Reported measurements

Experiment gives Au (film, at 2000 nm) a reflectance of 98.2 %. Experiments find that Pb2Bi2S5 (at 1000 nm, cosalite, mean over grains, unpolarised, natural mineral) has a reflectance of 37.4 %. Experiments find that Rh (film, at 550 nm, fresh thick layer) has a reflectance of 78.2 %. Experiments find that Ta (at 700 nm) has a reflectance of 56 %.